Reported measurements

compound & method & melting point [K] \\
\hline
Hg (solid) & experiment & 234.3 \\
AgNO3 & experiment & 483 \\
CaAl4O7 (monoclinic, incongruent, approximate) & experiment & 2035 \\
Ca3(PO4)2 (high-temperature (SOL-B)) & experiment & 2003 \\
Fe2SiO4 (fayalite (α)) & experiment & 1490 \\
AlAg2 & experiment & 1000 \\
CdNa4(P3O9)2 (congruent) & experiment & 968 \\
ZrC (face-centered cubic, congruent, maximum at about 45 at.% C) & experiment & 3693 \\
Mn4Al (liquidus maximum of Mn-Al phase diagram) & experiment & 1588 \\
MnS (cubic, column does not distinguish melting from decomposition) & experiment & 1889 \\
PbSe & experiment & 1335 \\
SO2 & experiment & 197.5 \\
CsTeCl3 & experiment & 867 \\
PdS & experiment & 1243 \\
NaI & experiment & 928 \\
Th (bcc) & experiment & 2028 \\